Measured properties

compound	static permittivity (experimental)
C (diamond, 298 K)	5.9
CdTe (F-43m, zincblende)	11
Bi3.93Ti2.9W0.1O12 (ceramic, MnO2 added, 298 K)	158
KNbO3 (orthorhombic, single-domain, at 100 kHz, along c, 298 K)	40
Rb2CO3 (at 5 kHz, 298 K)	4.9
Ba3MgTa2O9 (hexagonal perovskite)	25
SrBi2Ta2O9 (film, 400 nm film, Au/SBT/Pt capacitor)	180
TiO2 (film, anatase, annealed at 700 C in oxygen, minor rutile, MOD film on Si)	76
KH2AsO4 (unclamped (constant stress), along c)	21
BaTiO3 (ceramic, perovskite, tetragonal, clamped (constant strain), poled, along perpendicular to poling)	1120
Pr(Mg0.5Ti0.5)O3 (ceramic, at 10 GHz)	28
La6Mg4Nb2W2O24 (ceramic, microwave frequency, 98% dense)	26